Researchers measured GaAs (Varshni fit extrapolated to 0 K, 0 K) and found that its band gap is 1.52 eV.
When GaN (extrapolated to 0 K, 0 K) is measured, the band gap is 3.5 eV.
When EuS (Fm-3m, 4f-5d transition) is measured, the band gap is 1.65 eV.
When GaAs (zincblende, direct) is measured, the band gap is 1.52 eV.
Researchers measured Sr2SnS5 (monoclinic) and found that its band gap is 2.38 eV.
Researchers measured Bi2CrO6 and found that its band gap is 2.05 eV.
When PuS (intrinsic range, from transport measurements, 425 to 700 K) is measured, the band gap is 0.24 eV.
When AgInSnSe4 is measured, the band gap is 0.94 eV.
Researchers measured ZnO and found that its band gap is 3.21 eV.
When SiC (R3m, 15R, 77 K) is measured, the band gap is 3.02 eV.
Researchers measured RbGeBr3 (perovskite) and found that its band gap is 2.74 eV.
Researchers measured Si (intrinsic) and found that its band gap is 1.11 eV.
Researchers measured In2Te3 (sphalerite, high-temperature form, 298 K) and found that its band gap is 1.04 eV.
When LiF (direct, at zone centre) is measured, the band gap is 13.6 eV.
When SiC (3C, indirect) is measured, the band gap is 2.2 eV.
Researchers measured MoO3 (film) and found that its band gap is 3.4 eV.
Researchers measured K3Sb and found that its band gap is 1.0 eV.
When Ga2Se3 (β, indirect, electroabsorption, 300 K) is measured, the band gap is 1.96 eV.
When Sb2Se3 (orthorhombic) is measured, the band gap is 1.2 eV.
Researchers measured TlBr (298 K) and found that its band gap is 2.68 eV.
Researchers measured C (Fd-3m, diamond, indirect, cathodoluminescence, 100 K) and found that its band gap is 5.49 eV.
When GaTa4Se8 (pristine insulating state, approximate, scanning tunnelling microscopy) is measured, the band gap is 0.2 eV.
When Fe2TiO5 is measured, the band gap is 2.1 eV.
Researchers measured Ba3Ge2O4Te3 (trigonal) and found that its band gap is 2.08 eV.
Researchers measured ZnO (300 K) and found that its band gap is 3.23 eV.
When CdSe (P63mc, wurtzite, direct, 300 K) is measured, the band gap is 1.8 eV.
When BiSI is measured, the band gap is 1.6 eV.
Researchers measured HgIn2Te4 (I-42m, defect stannite, direct, E perpendicular to c, electroreflectance, in the basal plane, 300 K) and found that its band gap is 0.9 eV.
Researchers measured Al2O3 (α, direct) and found that its band gap is 8.8 eV.
Researchers measured Ga0.5In0.5P (film, approximate lowest value, partly ordered, grown near 650 C, photoluminescence) and found that its band gap is 1.85 eV.
Researchers measured InN (P63mc, wurtzite, direct, 300 K) and found that its band gap is 0.63 eV.
When AlN (approximate value) is measured, the band gap is 6.2 eV.